Measured properties

Experiment gives V2O3 (298 K) a formation enthalpy of -290 kcal/mol. Experiments find that Ca4MgAl5(H2O)Si6O23(OH)3 (pumpellyite) has a formation enthalpy of -3403.4 kcal/mol. Experiments find that HgSO4 (298 K) has a formation enthalpy of -165 kcal/mol. Experiments find that NiSeO3(H2O)2 (298 K) has a formation enthalpy of -271.11 kcal/mol. Experiments find that EuCl3 (298 K) has a formation enthalpy of -220.4 kcal/mol. Experiments find that MoO3 (orthorhombic MoO3 type, 298 K) has a formation enthalpy of -180.3 kcal/mol. Experiments find that BaCO3 (Pnma, witherite, 298 K) has a formation enthalpy of -284.2 kcal/mol. Experiments find that AgNO3 has a formation enthalpy of -28.74 kcal/mol.